In the laboratory, Al2O3 (α, theoretical density) shows a density of 3.98 g/cm³.